{"formula": "ZnSe (F-43m, zincblende, light holes)", "source": "experimental", "hole mass [m_e]": 0.15}
{"formula": "InAs (500 to 800 K)", "source": "experimental", "hole mass [m_e]": 0.33}
{"formula": "Mg2Si", "source": "experimental", "hole mass [m_e]": 0.87}
{"formula": "GaAs (1.8e+20 carriers per cm³, optical effective mass, p-type)", "source": "experimental", "hole mass [m_e]": 0.44}
{"formula": "Pb0.865Sn0.135Te (Fm-3m, NaCl structure, L-point valley, band-edge mass, longitudinal)", "source": "experimental", "hole mass [m_e]": 0.17}
{"formula": "Ge (density-of-states, light holes)", "source": "experimental", "hole mass [m_e]": 0.042}
{"formula": "HgTe (along [110], 4.2 K)", "source": "experimental", "hole mass [m_e]": 0.406}
{"formula": "PbTe (Fm-3m, NaCl type, transverse, 4.2 K)", "source": "experimental", "hole mass [m_e]": 0.025}
{"formula": "CdSe", "source": "experimental", "hole mass [m_e]": 0.6}
{"formula": "PbS (Fm-3m, rock salt, longitudinal, 77 K)", "source": "experimental", "hole mass [m_e]": 0.11}
{"formula": "SnTe (distorted NaCl)", "source": "experimental", "hole mass [m_e]": 0.07}
{"formula": "Ga0.5In0.5Sb (polycrystal, 2.6e+17 carriers per cm³, p-type, 300 K)", "source": "experimental", "hole mass [m_e]": 0.19}
{"formula": "Sb2Te2.95Se0.05 (8.4e+19 carriers per cm³, density-of-states, first valence band extremum (md1), p-type, 100 K)", "source": "experimental", "hole mass [m_e]": 0.6}
{"formula": "CdS (average over x, y, z directions, 300 K)", "source": "experimental", "hole mass [m_e]": 0.8}
{"formula": "HgSe (F-43m, zinc blende, single value)", "source": "experimental", "hole mass [m_e]": 0.78}
{"formula": "PtSb2 (Pa-3, pyrite, conductivity, 360 K)", "source": "experimental", "hole mass [m_e]": 1}